Laboratory data

BaThO3 (distorted perovskite) was studied experimentally, and its unit cell equals a = 6.345 Å, b = 6.376 Å, c = 8.992 Å.
Li (Im-3m, bcc, 298 K) was studied experimentally, and its unit cell equals a = 3.5 Å.
As measured, Ca2Al2SiO7 (P-421m, gehlenite) is found to have a unit cell of a = 7.69 Å, c = 5.064 Å.
As measured, PbTiO3 (perovskite cell, c/a 1.063) is found to have a unit cell of a = 3.896 Å.
Mn3O4 (tetragonal spinel) was studied experimentally, and its unit cell equals a = 8.157 Å.
B (R-3m, α-rhombohedral) was studied experimentally, and its unit cell equals a = 4.91 Å, c = 12.57 Å.
As measured, Na2B4O5(OH)4(H2O)8 (borax) is found to have a unit cell of a = 12.219 Å, b = 10.665 Å, c = 11.884 Å.
KCoF4 (TlAlF4-related) was studied experimentally, and its unit cell equals a = 7.526 Å, b = 7.584 Å, c = 5.792 Å.
AgCuS (stromeyerite) was studied experimentally, and its unit cell equals a = 4.06 Å, b = 6.66 Å, c = 7.99 Å.
PuSe (Fm-3m, NaCl type, 298 K) was studied experimentally, and its unit cell equals a = 5.793 Å.
As measured, U (α orthorhombic) is found to have a unit cell of a = 2.858 Å.
As measured, ZrSe2 (P-3m1, CdI2 type) is found to have a unit cell of a = 3.77 Å, c = 6.14 Å.
As measured, UAlNi (P-62m, Fe2P type) is found to have a unit cell of a = 6.703 Å.
As measured, BaCO3 (aragonite type) is found to have a unit cell of a = 5.3 Å, b = 8.8 Å.
YbRh (Pm-3m, CsCl type, stoichiometric composition) was studied experimentally, and its unit cell equals a = 3.347 Å.
GeS (orthorhombic) was studied experimentally, and its unit cell equals a = 4.3 Å, b = 3.65 Å, c = 10.44 Å.
HfB2 (P6/mmm, C32, Hf-rich) was studied experimentally, and its unit cell equals a = 3.142 Å, c = 3.474 Å.
As measured, H2O (P63/mmc, ice Ih, 110 K) is found to have a unit cell of a = 4.5 Å, c = 7.32 Å.
Na2SO3 (G3_2) was studied experimentally, and its unit cell equals a = 5.45 Å, c = 6.14 Å.
As measured, LiAlSiO4 (high eucryptite, hexagonal) is found to have a unit cell of a = 5.24 Å, c = 11.13 Å.
C45.7HfCl4.77 (stage 3 graphite intercalation compound, c-axis identity period (layer repeat)) was studied experimentally, and its unit cell equals c = 15.87 Å.
La2SrFe2CoO9 (ceramic, orthorhombic perovskite, 298 K) was studied experimentally, and its unit cell equals a = 5.492 Å, b = 7.72 Å, c = 5.436 Å.
Ni2MnGa (Fm-3m, Cu2MnAl type) was studied experimentally, and its unit cell equals a = 5.86 Å.
Nb5Ga3 (I4/mcm, W5Si3 type) was studied experimentally, and its unit cell equals a = 10.32 Å, c = 5.06 Å.